Values from experiment

- Hg4SiSe6: melting point (measured) 771 °C
- Al2O3 (α (sapphire)): melting point (measured) 2030 °C